compound	cohesive energy (experimental) [kJ/mol]
Ce (Fm-3m, fcc, sublimation enthalpy at 298 K, 298 K)	423
Rb (standard sublimation enthalpy to atoms)	81